[experimental] Zn (polycrystal, rolled): Poisson's ratio = 0.249
[experimental] H2O (hexagonal ice, Hill average from single-crystal elastic constants, 257 K): Poisson's ratio = 0.317
[experimental] AlN (ceramic, 298 K): Poisson's ratio = 0.25
[experimental] Si (cubic, 298 K): Poisson's ratio = 0.2248